Experimental results

Researchers measured AgBr (Fm-3m, NaCl type, intrinsic or lightly doped, 300 K) and found that its electron mobility is 60 cm²/(V s).
When Ga0.47In0.53As (film, 1e+15 carriers per cm³, vapour-phase epitaxy, 300 K) is measured, the electron mobility is 10050 cm²/(V s).
When ZnO (P63mc, wurtzite, n-type, phonon-limited, 298 K) is measured, the electron mobility is 200 cm²/(V s).
When ZnO (film, 2.9e+20 carriers per cm³, Ti-doped, 1.6 at.%, deposited at 200 C) is measured, the electron mobility is 20.4 cm²/(V s).
Researchers measured ZnO (film, 1.3e+20 carriers per cm³, In-doped 2 wt%, annealed in H2 at 400 C) and found that its electron mobility is 12.62 cm²/(V s).
When ZnO (film, 2.2e+20 carriers per cm³, In-doped, spray deposited, Hall) is measured, the electron mobility is 24 cm²/(V s).
Researchers measured PbTe (n-type, approximate, Hall, 300 K) and found that its electron mobility is 1400 cm²/(V s).
When In2O3 (film, 1.2e+21 carriers per cm³, Sn-doped (ITO), nonirradiated, deposited at 400 C, Hall) is measured, the electron mobility is 45 cm²/(V s).
When Si (low field, 450 K) is measured, the electron mobility is 400 cm²/(V s).
Researchers measured GaAs (film, semi-insulating, MBE grown at 420 C, as-grown, Hall, 298 K) and found that its electron mobility is 5900 cm²/(V s).
When GaN (3e+16 carriers per cm³, n-type, Hall, 300 K) is measured, the electron mobility is 900 cm²/(V s).
When BaO (polycrystal, O2 pressure below 1e-6 mbar, Hall, 600 K) is measured, the electron mobility is 5 cm²/(V s).
When Ge (pure material, approximate guide value, 300 K) is measured, the electron mobility is 3900 cm²/(V s).
When PbS (rock salt, 300 K) is measured, the electron mobility is 700 cm²/(V s).
When InSb (nearly pure, intrinsic, 300 K) is measured, the electron mobility is 80000 cm²/(V s).
When SiC (F-43m, cubic (β), high purity, 300 K) is measured, the electron mobility is 980 cm²/(V s).
Researchers measured ZnO (film, 2e+20 carriers per cm³, Ga-doped, ALD film) and found that its electron mobility is 40 cm²/(V s).
When In2O3 (film, doped with 0.3 at.% Eu, polycrystalline film annealed at 250 C for 1 h in N2, Hall, 298 K) is measured, the electron mobility is 11.85 cm²/(V s).
When Ba7.59Eu0.25Ga15.83Sn30.39 (I-43m, 4.2e+19 carriers per cm³, type-VIII clathrate, n-type, Sn flux, Hall, 300 K) is measured, the electron mobility is 18.5 cm²/(V s).
Researchers measured InP (typical value, 300 K) and found that its electron mobility is 5370 cm²/(V s).
When ZnO (film, 6.7e+20 carriers per cm³, Al-doped, n-type, Hall) is measured, the electron mobility is 11.2 cm²/(V s).
When Hg0.775Cd0.225Te (77 K) is measured, the electron mobility is 100000 cm²/(V s).
When SiC (P63mc, film, 1.6e+19 carriers per cm³, 6H, N-doped, homoepitaxial, Hall) is measured, the electron mobility is 60 cm²/(V s).
When SiC (4H, bulk drift layer, along c) is measured, the electron mobility is 600 cm²/(V s).
Researchers measured GaN (film, 1.6e+17 carriers per cm³, n-type, undoped, after hydrogen plasma passivation, Hall, 298 K) and found that its electron mobility is 303 cm²/(V s).
Researchers measured Si (2.5e+15 carriers per cm³, n-type, 300 K) and found that its electron mobility is 1500 cm²/(V s).
When IrSb3 (7.2e+17 carriers per cm³, skutterudite, 298 K) is measured, the electron mobility is 10 cm²/(V s).
When GaN (film, n-type, Mg-implanted 60 keV 1e13 cm-2, annealed 1250 C, residual implantation damage, in the basal plane, Hall) is measured, the electron mobility is 80 cm²/(V s).
Researchers measured CdS (hexagonal, highest reported, 300 K) and found that its electron mobility is 340 cm²/(V s).
When GaSb (3.5e+17 carriers per cm³, n-type, ohmic (low field), 77 K) is measured, the electron mobility is 7000 cm²/(V s).
Researchers measured ZnS (F-43m, zinc blende, n-type, heavily doped with Al and I, maximum value, Hall, 180 K) and found that its electron mobility is 300 cm²/(V s).
Researchers measured GaAs (F-43m, film, 1.3e+13 carriers per cm³, zincblende, high-purity epitaxial layer, Hall, 77 K) and found that its electron mobility is 200000 cm²/(V s).